Laboratory data

- SiO2 (α-quartz, isothermal, constant electric field, left-handed quartz, 298 K): elastic constant C14 (experimental) -18.04 GPa
- SiO2 (quartz): elastic constant C14 (experimental) -17.8 GPa
- MgSiO3 (R-3, ilmenite structure, 298 K): elastic constant C14 (experimental) -27 GPa
- NaNO3 (trigonal, 298 K): elastic constant C14 (experimental) 8.2 GPa
- La3Ga5SiO14 (P321, langasite): elastic constant C14 (experimental) 14.38 GPa
- Sb (298 K): elastic constant C14 (experimental) 21.6 GPa
- SiO2 (quartz): elastic constant C14 (experimental) -17.91 GPa
- La3Ga5.5Ta0.5O14 (langatate): elastic constant C14 (experimental) 13.51 GPa
- LiNbO3 (trigonal, adiabatic, 298 K): elastic constant C14 (experimental) 8 GPa
- SiO2 (α-quartz, approximately constant field): elastic constant C14 (experimental) 17.8 GPa
- CaCO3 (R-3c, calcite): elastic constant C14 (experimental) -20.5 GPa
- SiO2 (α-quartz, 293 K): elastic constant C14 (experimental) -17.91 GPa
- LiNbO3 (constant electric field): elastic constant C14 (experimental) 8.5 GPa
- SiO2 (α-quartz, constant electric field): elastic constant C14 (experimental) -18.04 GPa
- Hg (rhombohedral, 83 K): elastic constant C14 (experimental) 5 GPa